ZrC0.97 (load 50 g) by measurement -> microindentation hardness 2950 kgf/mm²
Ce3Si2 (load 40-100 g) by measurement -> microindentation hardness 460 kgf/mm²
Cu0.933Sn0.067 (film, electrodeposited, 11.8 wt% Sn) by measurement -> microindentation hardness 216 kgf/mm²
LuC2 (load 400 g) by measurement -> microindentation hardness 721 kgf/mm²
PrSi2 (load 50-100 g) by measurement -> microindentation hardness 875 kgf/mm²
W2C (hexagonal) by measurement -> microindentation hardness 3000 kgf/mm²
ScB28 (R-3m, β-boron type solid solution, 50 g load) by measurement -> microindentation hardness 4210 kgf/mm²
CrP by measurement -> microindentation hardness 632 kgf/mm²
Ti2S3 by measurement -> microindentation hardness 200 kgf/mm²
Si3N4 (α) by measurement -> microindentation hardness 3340 kgf/mm²
V67.5Zr7.5Si25 (Pm-3n, Cr3Si type, solid solution saturated at 800 C) by measurement -> microindentation hardness 1580 kgf/mm²
Fe3C by measurement -> microindentation hardness 860 kgf/mm²